Experimental results

Task: give the experimental result for Al13Co4 (orthorhombic, total, along c, 300 K).
Answer: thermal conductivity 6.2 W/(m K)

Task: give the experimental result for Si (298 K).
Answer: thermal conductivity 146 W/(m K)

Q: What thermal conductivity has been measured for SiC (ceramic, supplier data, ball of density 3.10 g/cm3)?
A: 150 W/(m K).

Q: What thermal conductivity has been measured for Si (bulk substrate, 298 K)?
A: 150 W/(m K).

Task: give the experimental result for TiO2 (in the basal plane, 250 K).
Answer: thermal conductivity 8.3 W/(m K)

Task: give the experimental result for AlN (ceramic, 99.7% dense, no additives, sintered 5 GPa 1700 C 125 min).
Answer: thermal conductivity 102.5 W/(m K)

Task: give the experimental result for Cu (RRR=300, 200 K).
Answer: thermal conductivity 414.6 W/(m K)

Q: What thermal conductivity has been measured for MgAl2O4 (373 K)?
A: 15.1 W/(m K).

Q: What thermal conductivity has been measured for BeO (373 K)?
A: 216 W/(m K).

Q: What thermal conductivity has been measured for Si (bulk, approximate, 298 K)?
A: 140 W/(m K).

Q: What thermal conductivity has been measured for InAs (667 K)?
A: 9.8 W/(m K).

Q: What thermal conductivity has been measured for Au?
A: 301.4 W/(m K).

Q: What thermal conductivity has been measured for AlN (P63mc, polycrystal, wurtzite, polycrystalline substrate, higher-conductivity grade)?
A: 170 W/(m K).

Task: give the experimental result for TlGdTe2 (α-NaFeO2 type, lattice part).
Answer: thermal conductivity 0.3 W/(m K)

Q: What thermal conductivity has been measured for PbTe0.999I0.001 (polycrystal, 1.4e+19 carriers per cm³, total, n-type, spark plasma sintered, 300 K)?
A: 2.9 W/(m K).

Q: What thermal conductivity has been measured for CaO (ceramic, sintered, 0% porosity, 2200 K)?
A: 8 W/(m K).

Task: give the experimental result for Al (99.99% purity (4N), 80 K).
Answer: thermal conductivity 390 W/(m K)

Q: What thermal conductivity has been measured for Fe (500 K)?
A: 61.5 W/(m K).

Q: What thermal conductivity has been measured for Cu2GeS3 (diamond type)?
A: 0.77 W/(m K).

Q: What thermal conductivity has been measured for Pb (100 K)?
A: 39.8 W/(m K).

Q: What thermal conductivity has been measured for Nb (polycrystal, 573.2 K)?
A: 58 W/(m K).

Q: What thermal conductivity has been measured for TiB2 (ceramic, typical value, 298 K)?
A: 60.6 W/(m K).

Task: give the experimental result for SnSe (Pnma, lattice part, n-type, Br-doped, approximate, along perpendicular to layers, 298 K).
Answer: thermal conductivity 0.9 W/(m K)

Q: What thermal conductivity has been measured for CuI (film, γ, p-type, sputtered, 298 K)?
A: 0.55 W/(m K).

Task: give the experimental result for Zn (673 K).
Answer: thermal conductivity 93.04 W/(m K)

Task: give the experimental result for Pb (373 K).
Answer: thermal conductivity 34.3 W/(m K)

Task: give the experimental result for Ag (fcc, 273 K).
Answer: thermal conductivity 418 W/(m K)

Q: What thermal conductivity has been measured for Ta (solid)?
A: 58 W/(m K).

Q: What thermal conductivity has been measured for BeO (ceramic, 2% porosity, 800 K)?
A: 70 W/(m K).

Task: give the experimental result for Si (4e+14 carriers per cm³, P-doped, 77 K).
Answer: thermal conductivity 1500 W/(m K)

Q: What thermal conductivity has been measured for Bi5.9Zr0.1Cu2Se3.6Cl0.4O6 (polycrystal, total, perpendicular to sintering pressure, 300 K)?
A: 1.15 W/(m K).

Q: What thermal conductivity has been measured for Cu0.656Zn0.344 (Fm-3m, α (fcc))?
A: 117 W/(m K).